Measured properties

[lab-measured] CoF3 (R-3c, VF3 type): Néel temperature = 460 K
[lab-measured] LuCrO3 (Pnma, orthorhombic perovskite, Pnma): Néel temperature = 112 K
[lab-measured] Lu0.25Er0.75: Néel temperature = 68 K
[lab-measured] KMnF3: Néel temperature = 88 K
[lab-measured] Ca2YRuO6 (double perovskite): Néel temperature = 14 K
[lab-measured] FeAsO4(H2O)0.75: Néel temperature = 49 K
[lab-measured] Fe0.9Co0.1Si (P213, B20, helimagnetic ordering): Néel temperature = 11 K
[lab-measured] BiCrO3 (C2/c, monoclinic C2/c): Néel temperature = 109 K